Measured properties

Q: What melting point has been measured for CaBr2(H2O)4 (semi-congruent)?
A: 110 °C.